As measured, U (polycrystal, γ, for Au, 1057 to 1280 K) is found to have an activation energy of diffusion of 127.3 kJ/mol.

As measured, Nb (for Co, 1347 to 2173 K) is found to have an activation energy of diffusion of 257.2 kJ/mol.

As measured, Au (for H, 280 to 330 K) is found to have an activation energy of diffusion of 29.6 kJ/mol.

As measured, Nb (above 273 K, for H) is found to have an activation energy of diffusion of 10.2 kJ/mol.

As measured, GaSb (for Sb, 920 to 970 K) is found to have an activation energy of diffusion of 333 kJ/mol.

As measured, InAs (for Cu, 1200 K) is found to have an activation energy of diffusion of 51 kJ/mol.

Fe (γ, volume diffusion, for C, 1173 to 1323 K) was studied experimentally, and its activation energy of diffusion equals 135.56 kJ/mol.

Ag (for Sn) was studied experimentally, and its activation energy of diffusion equals 164 kJ/mol.

ZrO1.994 (below 1200 C, for O) was studied experimentally, and its activation energy of diffusion equals 139.6 kJ/mol.

As measured, Pb0.497Tl0.503 (for Pb, 480 to 596 K) is found to have an activation energy of diffusion of 102.3 kJ/mol.

As measured, Ti (beta, for O, 1608 to 1848 K) is found to have an activation energy of diffusion of 115 kJ/mol.

Si (Fd-3m, diamond cubic, for Si) was studied experimentally, and its activation energy of diffusion equals 424 kJ/mol.

NaAlSiO4 (nepheline, for Na) was studied experimentally, and its activation energy of diffusion equals 142 kJ/mol.

Ti (P63/mmc, α (hcp), for N) was studied experimentally, and its activation energy of diffusion equals 189.3 kJ/mol.

As measured, Cr0.2Fe0.8 (interdiffusion, for Cr-Fe, 974 to 1124 K) is found to have an activation energy of diffusion of 268.9 kJ/mol.

As measured, Hf (α, for Co, 1106 to 1798 K) is found to have an activation energy of diffusion of 95.5 kJ/mol.

Al2O3 (R-3c, α, for O, 1473 to 1773 K) was studied experimentally, and its activation energy of diffusion equals 587 kJ/mol.

Co0.7Ni0.3 (polycrystal, ferromagnetic region, for Ni, 1045 to 1172 K) was studied experimentally, and its activation energy of diffusion equals 286.8 kJ/mol.

Fe (α, chemical diffusion, 1.9-3.6 at.% Mo, for Mo, 1203 to 1533 K) was studied experimentally, and its activation energy of diffusion equals 241.6 kJ/mol.

As measured, Fe (Fm-3m, polycrystal, γ, for Hf, 1371 to 1626 K) is found to have an activation energy of diffusion of 407.4 kJ/mol.

H2S (I, translational self-diffusion of molecules, for H2S) was studied experimentally, and its activation energy of diffusion equals 30.5 kJ/mol.

Ag (Fm-3m, fcc, for Ag) was studied experimentally, and its activation energy of diffusion equals 185.6 kJ/mol.

W (chemical diffusion, for N, 1673 to 2473 K) was studied experimentally, and its activation energy of diffusion equals 119 kJ/mol.

As measured, MgO (representative literature value, for O) is found to have an activation energy of diffusion of 258 kJ/mol.

Tl (β, bcc, for Tl, 513 to 573 K) was studied experimentally, and its activation energy of diffusion equals 80.2 kJ/mol.

As measured, Al2O3 (high temperature, for Al) is found to have an activation energy of diffusion of 477 kJ/mol.

Pb (for Na, 490 to 520 K) was studied experimentally, and its activation energy of diffusion equals 119 kJ/mol.

Ti0.36Al0.54Nb0.1 (P4/mmm, γ, L1_0, for Ti) was studied experimentally, and its activation energy of diffusion equals 304 kJ/mol.

Fe0.98V0.02 (for Fe, 973 to 1773 K) was studied experimentally, and its activation energy of diffusion equals 236.6 kJ/mol.

Ti0.917Fe0.083 (for Fe, 1273 to 1573 K) was studied experimentally, and its activation energy of diffusion equals 216 kJ/mol.

As measured, K (for K) is found to have an activation energy of diffusion of 41 kJ/mol.

Be0.33Cu0.67 (β, intrinsic diffusion, approximate composition, for Be) was studied experimentally, and its activation energy of diffusion equals 121.4 kJ/mol.